{"formula": "Na2Mn5FeAl(PO4)6 (bobfergusonite, monoclinic)", "source": "measured", "unit cell": "a = 12.77 Å"}
{"formula": "GaPO4 (orthorhombic (pseudotetragonal), metastable modification)", "source": "measured", "unit cell": "a = 6.95 Å"}
{"formula": "CuInGeSe4 (tetragonal)", "source": "measured", "unit cell": "a = 5.56 Å"}
{"formula": "Pr1.91Ce0.09CuO4 (I4/mmm, T')", "source": "measured", "unit cell": "a = 3.95 Å"}
{"formula": "LaCl3(H2O)7 (pseudomonoclinic A-centred cell, Z=4, 298 K)", "source": "measured", "unit cell": "a = 9.3 Å"}
{"formula": "NiTe2 (P-3m1, CdI2 type)", "source": "measured", "unit cell": "c = 5.26 Å"}
{"formula": "Na2Ga2GeS6 (orthorhombic)", "source": "measured", "unit cell": "b = 22.73 Å"}
{"formula": "TiCoSi (E phase, orthorhombic, Co2Si type)", "source": "measured", "unit cell": "a = 6.11 Å, b = 3.72 Å, c = 6.94 Å"}
{"formula": "CuI (zincblende)", "source": "measured", "unit cell": "a = 6.05 Å"}
{"formula": "GaV3 (Pm-3n, SiCr3 type)", "source": "measured", "unit cell": "a = 4.82 Å"}
{"formula": "RbZnMnF6 (Fd-3m, RbNiCrF6 type)", "source": "measured", "unit cell": "a = 10.14 Å"}
{"formula": "NiSb2O6 (trirutile)", "source": "measured", "unit cell": "a = 4.63 Å, c = 9.18 Å"}